As measured, CaSO4(H2O)2 (gypsum, average over a range of values) is found to have a Knoop hardness of 54 kgf/mm². As measured, Y3Al5O12 is found to have a Knoop hardness of 1350 kgf/mm². UO2.02 (500 g load) was studied experimentally, and its Knoop hardness equals 787 kgf/mm². As measured, C (diamond, abrasive grain) is found to have a Knoop hardness of 8800 kgf/mm².